SiO2 (quartz, approximate value) | experimental | bulk modulus 35 GPa
Ar (solid, 77 K) | experimental | bulk modulus 1.6 GPa